Laboratory data

- Mg(NH3)6Br2 (Fm-3m, K2PtCl6 type (J1_1)): unit cell (experimental) a = 10.49 Å
- Nd5Co19B6 (P6/mmm, 298 K): unit cell (experimental) a = 5.122 Å